Experimental results

- LiNbO3 (at 633 nm, r13, unclamped (low frequency)): Pockels coefficient (lab-measured) 9.6 pm/V
- Bi12TiO20 (I23, sillenite, r41): Pockels coefficient (lab-measured) 5.7 pm/V
- CdS (at 3390 nm, r51, unclamped): Pockels coefficient (lab-measured) 2 pm/V
- BaTiO3 (at 633 nm, r13, unclamped, absolute value, ferroelectric 4mm phase): Pockels coefficient (lab-measured) 14.5 pm/V
- Ba0.25Sr0.75Nb2O6 (at 633 nm, r51 (= r42)): Pockels coefficient (lab-measured) 42 pm/V
- La3Ga5SiO14 (r25 (r231), unclamped, 298 K): Pockels coefficient (lab-measured) 1.22 pm/V
- KH2PO4 (r63, unclamped, 298 K): Pockels coefficient (lab-measured) -10 pm/V
- GaAs (at 1560 nm): Pockels coefficient (lab-measured) 1.6 pm/V
- ZnS (at 633 nm, hexagonal (6mm), r33, clamped): Pockels coefficient (lab-measured) 1.8 pm/V
- KH2PO4 (at 632.8 nm, r41, unclamped, 298 K): Pockels coefficient (lab-measured) -8 pm/V
- CdS (at 3390 nm, hexagonal (6mm), r13): Pockels coefficient (lab-measured) 3.5 pm/V
- LiNbO3 (R3c, at 632.8 nm, r33, congruent composition): Pockels coefficient (lab-measured) 30.9 pm/V